Q: What extinction coefficient has been measured for Re (at 589 nm)?
A: 3.44.

Task: give the experimental result for Pb (at 10600 nm, 298 K).
Answer: extinction coefficient 38.5

Q: What extinction coefficient has been measured for Mo (at 632.8 nm)?
A: 3.54.

Task: give the experimental result for Fe (at 441 nm, 298 K).
Answer: extinction coefficient 3.84

Q: What extinction coefficient has been measured for Ni (at 940 nm)?
A: 4.92.

Task: give the experimental result for Au (at 633 nm).
Answer: extinction coefficient 3.32

Task: give the experimental result for Ce (at 435.8 nm, in vacuum).
Answer: extinction coefficient 1.97

Q: What extinction coefficient has been measured for C (monolayer, graphene, visible)?
A: 1.3.

Q: What extinction coefficient has been measured for Cr (film, at 500 nm)?
A: 4.11.

Task: give the experimental result for Mn (at 414 nm).
Answer: extinction coefficient 2.495

Task: give the experimental result for B (R-3m, polycrystal, at 650 nm, beta-rhombohedral, 298 K).
Answer: extinction coefficient 0.6

Q: What extinction coefficient has been measured for SnO2 (film, at 400 nm)?
A: 0.005.

Task: give the experimental result for Au (film, at 1070 nm).
Answer: extinction coefficient 7.1

Q: What extinction coefficient has been measured for Mn (at 1937 nm)?
A: 5.95.

Q: What extinction coefficient has been measured for Au (at 560 nm, 298 K)?
A: 2.88.

Task: give the experimental result for Cu (at 365 nm, bulk sample).
Answer: extinction coefficient 2.071